Reported measurements

Ho (hexagonal) | measured | heat of fusion 12 kJ/mol